In the laboratory, Ta5Si (hexagonal, theoretical density) shows a density of 12.86 g/cm³. According to lab measurements, CsCdTbSe3 (153 K) has a density of 5.682 g/cm³. According to lab measurements, Mg2(UO2)(CO3)3(H2O)18 (P21/c, bayleyite, from X-ray cell) has a density of 2.06 g/cm³. According to lab measurements, CaMg(CO3)2 (dolomite, specific gravity) has a density of 2.87 g/cm³. According to lab measurements, LaB4 has a density of 5.39 g/cm³. In the laboratory, CaMg(B3O3(OH)5)2(H2O)6 (C2/c, inderborite, measured specific gravity) shows a density of 2 g/cm³. According to lab measurements, Ba (specific gravity relative to water) has a density of 3.6 g/cm³. In the laboratory, HgTe (F-43m, zincblende, 300 K) shows a density of 8.05 g/cm³. According to lab measurements, Al13Co4 (Pmn21, orthorhombic) has a density of 3.962 g/cm³. According to lab measurements, Ca(NH2)2 has a density of 1.73 g/cm³. According to lab measurements, LiAlSiO4 (eucryptite, low-temperature hexagonal) has a density of 2.67 g/cm³. According to lab measurements, Mg3N2 (cubic, theoretical (X-ray) density) has a density of 2.71 g/cm³. According to lab measurements, Ru (hexagonal, 293 K) has a density of 12.41 g/cm³. According to lab measurements, CoO (cubic) has a density of 6.45 g/cm³. In the laboratory, Pr (one of several solid forms) shows a density of 6.78 g/cm³. According to lab measurements, Ba26B12Si5N27 (orthorhombic, calculated from X-ray cell) has a density of 4.62 g/cm³. In the laboratory, Ge3N4 (powder, hexagonal, 298 K) shows a density of 5.25 g/cm³. In the laboratory, Pb3(SeO3)Cl4(H2O) (orlandiite, calculated from X-ray cell) shows a density of 5.699 g/cm³. According to lab measurements, NaLiZrSi6O15 (Cmce, zektzerite, measured specific gravity) has a density of 2.79 g/cm³. In the laboratory, Ag5SbS4 (Cmc21, stephanite, X-ray density) shows a density of 6.28 g/cm³. In the laboratory, Tl (P63/mmc, hcp, 293 K) shows a density of 11.86 g/cm³. According to lab measurements, Li2Sr6CdGe4S16 (cubic, calculated from X-ray cell) has a density of 3.587 g/cm³. According to lab measurements, ZnCO3 (smithsonite, 298 K) has a density of 4.362 g/cm³. In the laboratory, MgSO4(H2O)7 (orthorhombic, 298 K) shows a density of 1.68 g/cm³.